Values from experiment

- Re (4p3/2, for Re): core-level binding energy (experimental) 446.8 eV
- MgO (Mg 2p, main peak assigned to MgO in mixed combustion residue, for Mg): core-level binding energy (experimental) 50.1 eV
- Au (3p3/2, for Au): core-level binding energy (experimental) 2743 eV
- Ni (Ni 2p3/2, for Ni): core-level binding energy (experimental) 852.7 eV
- CeCO3F (bastnaesite, F 1s, survey scan; natural La-bearing mineral, for F): core-level binding energy (experimental) 684.29 eV
- Cs (3d3/2, for Cs): core-level binding energy (experimental) 740.5 eV
- SiO2 (2p3/2, for Si): core-level binding energy (experimental) 103 eV
- CdI2 (3d5/2, for Cd): core-level binding energy (experimental) 405.4 eV
- Ce (4d, for Ce): core-level binding energy (experimental) 111 eV
- C3N4 (powder, graphitic, N 1s, N-(C)3 nitrogen, with under 1 wt% Pt-Ir deposited, for N): core-level binding energy (experimental) 400 eV
- Mo (N3 edge (4p3/2), for Mo): core-level binding energy (experimental) 35.5 eV
- Al (Al 2p, for Al): core-level binding energy (experimental) 72.9 eV